In the laboratory, CoFe2O4 (Fd-3m, ceramic, spinel, after magnetic field annealing) shows a saturation magnetostriction of -252 10⁻⁶.

In the laboratory, Y3Fe4.25Al0.75O12 (along [111], 300 K) shows a saturation magnetostriction of -2 10⁻⁶.

In the laboratory, Ni (along [111], 77 K) shows a saturation magnetostriction of -28 10⁻⁶.

According to lab measurements, Fe (polycrystal, approximate accepted value, parallel to magnetization, rods may have <110> texture) has a saturation magnetostriction of -7 10⁻⁶.

According to lab measurements, Fe0.83Ga0.17 (along [100], 298 K) has a saturation magnetostriction of 207 10⁻⁶.

In the laboratory, Y3Fe5O12 (parallel to applied field) shows a saturation magnetostriction of -2 10⁻⁶.

According to lab measurements, NiFe2O4 (Fd-3m, spinel, along [100], 293 K) has a saturation magnetostriction of -45.9 10⁻⁶.

According to lab measurements, Ni0.587Fe0.413 (cooled at 1.2 C/h, more nearly ordered, along [111], 298 K) has a saturation magnetostriction of 20.2 10⁻⁶.

According to lab measurements, Fe72.5Ga27.5 (polycrystal, <001>-textured rod, along rod axis, maximum over compressive prestress, grown at 22.5 mm/h) has a saturation magnetostriction of 271 10⁻⁶.

In the laboratory, Ni (Fm-3m, fcc, along [100]) shows a saturation magnetostriction of -45.9 10⁻⁶.

In the laboratory, MnFe2O4 (along [100], 150 K) shows a saturation magnetostriction of -35 10⁻⁶.

In the laboratory, Fe2.69Ti0.31O4 (titanomagnetite, along [100], 290 K) shows a saturation magnetostriction of 67 10⁻⁶.

According to lab measurements, Fe65Co19Ga16 (along [100]) has a saturation magnetostriction of 10 10⁻⁶.

According to lab measurements, Y3Fe4.3Sc0.7O12 (along [100], 300 K) has a saturation magnetostriction of -0.45 10⁻⁶.

In the laboratory, Fe85Ga15 (polycrystal, [001]-textured, directionally solidified, along texture direction, along [100]) shows a saturation magnetostriction of 170 10⁻⁶.

In the laboratory, Ni77.1Mn22.7 (polycrystal, quenched, disordered, 90 K) shows a saturation magnetostriction of -0.15 10⁻⁶.

According to lab measurements, Ni (polycrystal, average value for polycrystalline samples) has a saturation magnetostriction of -37 10⁻⁶.

According to lab measurements, Fe80B20 (amorphous, melt-spun, as-quenched glass) has a saturation magnetostriction of 31 10⁻⁶.

According to lab measurements, Fe (along [100], 298 K) has a saturation magnetostriction of 24 10⁻⁶.

In the laboratory, Fe (298 K) shows a saturation magnetostriction of -4 10⁻⁶.

In the laboratory, Fe72Cr6Si6B16 (amorphous, melt-quenched ribbon, 298 K) shows a saturation magnetostriction of 18.1 10⁻⁶.

In the laboratory, Ni0.973Co0.027Fe2O4 (ceramic) shows a saturation magnetostriction of -28 10⁻⁶.

According to lab measurements, Ni82Fe18 (film, 100 Å thick) has a saturation magnetostriction of -0.1 10⁻⁶.

In the laboratory, Y3Fe4.8Ga0.2O12 (along [111], 77 K) shows a saturation magnetostriction of -4.3 10⁻⁶.